Values from experiment

- Pd2Zn (C23): unit cell (measured) a = 5.35 Å, b = 7.65 Å, c = 4.14 Å
- PbFe12O19: unit cell (measured) a = 5.889 Å, c = 23.07 Å
- U5Ni4Pd (Fd-3m, NaTl type): unit cell (measured) a = 6.316 Å
- TbAl3(BO3)4 (R32, huntite): unit cell (measured) a = 9.297 Å, c = 7.254 Å
- ErGaZn4O7 (P63/mmc, (1,4)-type): unit cell (measured) a = 3.31 Å, c = 32.51 Å
- MnSO4 (powder, α): unit cell (measured) a = 5.267 Å
- Al13Co4 (orthorhombic variant of Al13Os4 type): unit cell (measured) a = 15.31 Å, b = 12.35 Å, c = 7.56 Å
- AgI (diamond-like): unit cell (measured) a = 6.47 Å
- LaNi2 (Fd-3m, C15): unit cell (measured) a = 7.34 Å
- SiC (P63mc, 4H, 300 K): unit cell (measured) a = 3.09 Å, c = 10.08 Å
- K2CaSi4O10(H2O)5 (cryptophyllite): unit cell (measured) a = 6.49 Å, b = 6.99 Å, c = 32.09 Å
- Ta44Mn30Al12C14 (Fd-3m, eta (filled Ti2Ni type)): unit cell (measured) a = 11.58 Å